Measured properties

## CaFeSi2O6 (hedenbergite, 298 K)
Measured results
elastic constant C15: 12 GPa